When LiF (low-temperature limit, calorimetric) is measured, the Debye temperature is 736 K.